{"formula": "USb (NaCl type, approximate, for U)", "source": "measured", "effective paramagnetic moment [μB]": 3.8}
{"formula": "Co2O3 (for Co, 293 K)", "source": "measured", "effective paramagnetic moment [μB]": 2.3}
{"formula": "CsOsF6 (moment at 298 K, for Os, 298 K)", "source": "measured", "effective paramagnetic moment [μB]": 3.23}
{"formula": "UBe13 (Curie-Weiss fit above about 120 K, for U)", "source": "measured", "effective paramagnetic moment [μB]": 3.08}
{"formula": "UBe13 (high-temperature value, for U)", "source": "measured", "effective paramagnetic moment [μB]": 3.15}
{"formula": "LaMnO3 (Pnma, orthorhombic perovskite, for Mn)", "source": "measured", "effective paramagnetic moment [μB]": 5.3}
{"formula": "CsNiF3 (P63/mmc, hexagonal BaNiO3 type, for Ni)", "source": "measured", "effective paramagnetic moment [μB]": 3.6}
{"formula": "FeS (for Fe)", "source": "measured", "effective paramagnetic moment [μB]": 5.25}
{"formula": "Cr0.956Co0.044 (Curie-Weiss fit after subtracting Cr matrix susceptibility, for Co, 340 to 584 K)", "source": "measured", "effective paramagnetic moment [μB]": 3}
{"formula": "ReCl5 (Curie-Weiss fit above 150 K, sample possibly contained some hexachloride, for Re)", "source": "measured", "effective paramagnetic moment [μB]": 2.21}
{"formula": "Tb (metal, paramagnetic state, for Tb)", "source": "measured", "effective paramagnetic moment [μB]": 9.77}
{"formula": "Fe2GeO4 (Fd-3m, spinel, for Fe)", "source": "measured", "effective paramagnetic moment [μB]": 5.4}
{"formula": "RbO2 (I4/mmm, CaC2 type, per O2- superoxide anion, room-temperature phase, for O)", "source": "measured", "effective paramagnetic moment [μB]": 2.05}
{"formula": "Sc2MnRh5B2 (for Mn)", "source": "measured", "effective paramagnetic moment [μB]": 4.2}
{"formula": "PuF4 (Curie-Weiss fit, for Pu, 200 to 450 K)", "source": "measured", "effective paramagnetic moment [μB]": 2.4}
{"formula": "Fe7S8 (for Fe)", "source": "measured", "effective paramagnetic moment [μB]": 5.93}
{"formula": "CrZrF6 (above 200 K, for Cr)", "source": "measured", "effective paramagnetic moment [μB]": 4.9}
{"formula": "Gd3(SiON3)O (for Gd)", "source": "measured", "effective paramagnetic moment [μB]": 7.68}
{"formula": "BaTbO3 (n_eff from susceptibility at 300 K, for Tb, 300 K)", "source": "measured", "effective paramagnetic moment [μB]": 7.75}
{"formula": "V0.875S (for V)", "source": "measured", "effective paramagnetic moment [μB]": 3.76}
{"formula": "Pd80Si20 (amorphous, dilute Cr impurity in the host alloy, for Cr)", "source": "measured", "effective paramagnetic moment [μB]": 3.6}
{"formula": "Dy2S3 (γ, for Dy, 298 K)", "source": "measured", "effective paramagnetic moment [μB]": 10.6}
{"formula": "CeCu2Si2 (high-temperature Curie-like susceptibility, for Ce)", "source": "measured", "effective paramagnetic moment [μB]": 2.68}
{"formula": "Pr (P63/mmc, α, double close-packed hexagonal, Curie-Weiss fit above 100 K, for Pr)", "source": "measured", "effective paramagnetic moment [μB]": 3.56}